Fe3Ga (Pm-3m, B2, 24-25 at% Ga, at 4 kOe, along [100]) | measured | saturation magnetostriction 100 10⁻⁶
Fe2.4Ti0.6O4 (titanomagnetite) | measured | saturation magnetostriction 100 10⁻⁶
Ni (polycrystal, 99.9% Ni, annealed) | measured | saturation magnetostriction -33 10⁻⁶
Fe3O4 (along [111], 4.2 K) | measured | saturation magnetostriction 50 10⁻⁶
Fe3O4 (spinel, along [100], 298 K) | measured | saturation magnetostriction -15 10⁻⁶
Ni0.78Fe0.22 (approximate composition, typical value, along [111]) | measured | saturation magnetostriction 2 10⁻⁶
Fe72Cr10Si5B13 (amorphous, melt-quenched ribbon, 298 K) | measured | saturation magnetostriction 6.7 10⁻⁶
Fe0.5Co0.5 (50% Fe) | measured | saturation magnetostriction 70 10⁻⁶